What is the forbidden gap of EuPt4Ge12? It has none, as it is a metal. Ag2PbGeS4 is a semiconductor. Its forbidden gap is 1.68 eV.